Experimental results

formula, source, thermal conductivity [W/(m K)]
"Ag (at 0 or 20 C, 293 K)", experimental, 419
"Si0.7Ge0.3 (undoped, large-grained or single crystal, 298 K)", experimental, 8.2